Measured properties

formula & method & activation energy of diffusion [eV] \\
\hline
CdTe (saturated Te pressure, for Cd, 923 to 1173 K) & experiment & 2.44 \\